Values from experiment

formula	saturation magnetisation (lab-measured) [T]
(MgO)0.356(MnO)0.341(Fe2O3)0.303 (ceramic, sintered at 1300 C, quenched from 1200 C)	0.232
EuFeO3 (orthorhombically distorted perovskite)	0.00829
Fe0.9115Al0.0885 (polycrystal, saturation induction Bs, slowly cooled from 750 C, 298 K)	1.945
BiFeO3 (film, weak ferromagnetism, maximum field 2387 kA/m, 298 K)	0.01488
Y1.88Lu0.2Ca0.92Ge0.92Fe4.08O12 (Ia-3d, film, garnet, LPE epitaxial film on {111} Gd3Ga5O12)	0.0171
Ni0.6Fe0.4	1.5
(Ni0.8Fe0.2)0.95Gd0.05 (film, 30 nm sputtered film on glass, Ta cap)	0.78
Mn0.5Fe2.5O4 (195 K)	0.616
Y3Fe5O12 (garnet, approximate, limit towards 0 K, 0 K)	0.246
MnFe2O4 (298 K)	0.5
Ni0.78Fe0.22 (saturation induction)	1.1
Y3Fe4.97Co0.03O12 (Ia-3d, garnet, 293 K)	0.175
Co61.6Fe4.2Ni2.2Si12B20 (amorphous, melt-quenched ribbon, water quenched, 298 K)	0.54
Fe0.662Co0.338 (35 wt% Co, very strong field, 298 K)	2.45
Ni50.0Mn28.9Ga21.1 (martensite)	0.562
Y3Fe4.995Co0.005O12 (Ia-3d, garnet, 293 K)	0.175